Laboratory data

[measured] Fe: shear modulus = 79.43 GPa
[measured] AgI (β): shear modulus = 4.4 GPa
[measured] LiF (Fm-3m, polycrystal, NaCl structure, Voigt-Reuss-Hill average of single-crystal constants, 298 K): shear modulus = 48.82 GPa
[measured] TaC0.994 (polycrystal, hot-pressed, adjusted to zero porosity, 298 K): shear modulus = 214 GPa